Laboratory data

formula, source, activation energy of diffusion [kcal/mol]
"Al (for Au, 641 to 928 K)", experimental, 27.79